[measured] NpN (Fm-3m, B1): unit cell = a = 4.899 Å
[measured] H3PO3 (orthorhombic): unit cell = c = 6.845 Å
[measured] NbSe3 (monoclinic): unit cell = a = 10.006 Å, b = 3.478 Å, c = 15.626 Å
[measured] CaIr2 (Fd-3m, MgCu2 type): unit cell = a = 7.53 Å
[measured] KAlSi3O8 (powder, high-temperature monoclinic alkali feldspar, synthetic): unit cell = a = 8.617 Å, b = 13.03 Å, c = 7.176 Å
[measured] Li1.08Co0.2Ni0.8O2 (R-3m, powder, α-NaFeO2 type, nominal Li content): unit cell = a = 2.868 Å, c = 14.169 Å
[measured] Se3S5 (gamma-sulfur type, monoclinic, approximate composition, prepared from S:Se = 5:3): unit cell = a = 8.581 Å, b = 13.364 Å, c = 9.385 Å
[measured] NaMg(NH2BH3)3 (powder, indexed cell, structure not solved): unit cell = a = 17.011 Å, b = 9.432 Å, c = 9.398 Å
[measured] TiN: unit cell = a = 4.244 Å
[measured] GaN (hexagonal, unstrained): unit cell = a = 3.189 Å
[measured] Fe0.2Ni0.8 (fcc, 298 K): unit cell = a = 3.54 Å
[measured] Cu31S16 (djurleite): unit cell = a = 26.95 Å, b = 15.785 Å, c = 13.532 Å
[measured] LaNi2.67Sn5.44 (Im-3, GdNi2.67Sn5.44 type): unit cell = a = 11.965 Å
[measured] Li(NH4)2Bi(NO2)6 (Fm-3, K3Co(NO2)6 type): unit cell = a = 10.63 Å
[measured] RbCl (Fm-3m, powder, NaCl type, 299 K): unit cell = a = 6.592 Å
[measured] PbIn(AsO4)(AsO3OH): unit cell = a = 4.955 Å, b = 8.591 Å, c = 15.874 Å
[measured] K2Cr2O7 (triclinic): unit cell = a = 13.419 Å, b = 7.391 Å, c = 7.468 Å
[measured] Nd3RuO7: unit cell = a = 10.902 Å, b = 7.379 Å, c = 7.493 Å
[measured] Cs2CeCl6 (P-3m1, K2GeF6 type): unit cell = a = 7.476 Å, c = 6.039 Å
[measured] V2GeC (MAX phase): unit cell = a = 3 Å, c = 12.25 Å
[measured] NaAlSiO4 (high carnegieite, cubic): unit cell = a = 7.325 Å
[measured] CsMnPO4 (Pbn21 setting): unit cell = a = 9.575 Å, b = 9.128 Å, c = 5.595 Å
[measured] TaB2 (hexagonal): unit cell = c = 3.249 Å
[measured] ZrO2 (monoclinic): unit cell = a = 5.174 Å, c = 5.308 Å